Values from experiment

- W (from reduced modulus): Young's modulus (measured) 409 GPa
- Al (polycrystal, commercially pure, hard-worked): Young's modulus (measured) 70 GPa
- Al2O3 (ceramic, 99% Al2O3 commercial ceramic): Young's modulus (measured) 345 GPa
- BaAl2Si2O8 (ceramic, celsian): Young's modulus (measured) 100 GPa
- Ni2Si (film, average for polycrystalline thin film): Young's modulus (measured) 161 GPa
- ZrSiO4 (ceramic, zircon, monolithic, average of four samples, 298 K): Young's modulus (measured) 195 GPa
- Al (Fm-3m, fcc, along [110]): Young's modulus (measured) 73 GPa
- CaP2O6 (amorphous, 293 K): Young's modulus (measured) 55 GPa
- W (Im-3m, bcc): Young's modulus (measured) 396 GPa
- Ni3Sn4: Young's modulus (measured) 133 GPa
- AlN (ceramic): Young's modulus (measured) 319 GPa
- MoSi2 (ceramic, sintered, 0-10% porosity): Young's modulus (measured) 407 GPa
- SiO2 (quartz, grains in sandstone, orientation unknown, mean of fitted distribution peak, 298 K): Young's modulus (measured) 109 GPa
- Ca (Fm-3m, fcc (A1), 348 K): Young's modulus (measured) 20 GPa
- La (hexagonal close-packed): Young's modulus (measured) 38 GPa
- Ti (modulus in tension): Young's modulus (measured) 116 GPa
- SiC (ceramic, pressureless sintered, 98-99% SiC, <2% porosity, guideline value): Young's modulus (measured) 410 GPa
- B: Young's modulus (measured) 393 GPa
- Cu (film, electroplated film on TaN/oxide, not aged, annealed 250 C, after chemical-mechanical polishing): Young's modulus (measured) 149 GPa
- HfN (cubic, 298 K): Young's modulus (measured) 380 GPa
- Zr0.9Y0.2O2.1 (cubic, yttria-stabilized zirconia, 10 mol% Y2O3, at kHz frequency, along [111], 300 K): Young's modulus (measured) 156 GPa
- Ru (close-packed hexagonal): Young's modulus (measured) 412 GPa
- B4C (ceramic, typical value, 298 K): Young's modulus (measured) 440 GPa
- UN (cubic, 300 to 700 K): Young's modulus (measured) 265 GPa
- Au0.090Pd0.910 (polycrystal, annealed and quenched, 298 K): Young's modulus (measured) 134 GPa
- AlN (ceramic, technical ceramic, density 3.0 g/cm3): Young's modulus (measured) 300 GPa
- Al2O3 (R-3c, sapphire): Young's modulus (measured) 390 GPa
- Si3N4 (ceramic, hot-pressed with 1% MgO additive, 0.1% porosity, static modulus, 298 K): Young's modulus (measured) 330 GPa
- SiC (ceramic, commercial grade SiC-N): Young's modulus (measured) 460 GPa
- Al2O3: Young's modulus (measured) 335 GPa
- Al2O3 (R-3c, alpha, whiskers, tensile modulus): Young's modulus (measured) 440 GPa
- Ba2DyAlO5 (ceramic, monoclinic): Young's modulus (measured) 116 GPa